Task: give the experimental result for W2B (tetragonal).
Answer: resistivity 21.43 μΩ cm

Task: give the experimental result for W (ideal part, residual resistivity excluded, 273 K).
Answer: resistivity 4.89 μΩ cm